Reported measurements

According to lab measurements, TiS2 (trigonal C6, 298 K) has a unit cell of a = 3.41 Å, c = 5.69 Å. According to lab measurements, MnNiZr (Fd-3m, MgCu2 type) has a unit cell of a = 7.07 Å. In the laboratory, LaCo12B6 (R-3m, SrNi12B6 type, 300 K) shows a unit cell of a = 9.53 Å, c = 7.498 Å. According to lab measurements, AgBi3S5 (pavonite) has a unit cell of a = 13.35 Å, b = 4.03 Å, c = 16.34 Å. In the laboratory, Sn (α (grey tin)) shows a unit cell of a = 6.481 Å. According to lab measurements, KAlSi3O8 (orthoclase, 298 K) has a unit cell of a = 8.562 Å, b = 12.996 Å, c = 7.193 Å. In the laboratory, H3NBH3 (tetragonal (high-temperature)) shows a unit cell of a = 5.255 Å. According to lab measurements, Rh50Al46Cu4 (Pm-3m, CsCl-type B2) has a unit cell of a = 2.973 Å.